Laboratory data

In the laboratory, Si3N4 (amorphous, film, LPCVD, 4-8 at.% H) shows a Poisson's ratio of 0.27.